Researchers measured PdCu4 (tetragonal, fully ordered, proposed 20-atom cell) and found that its unit cell is a = 5.826 Å, c = 7.328 Å.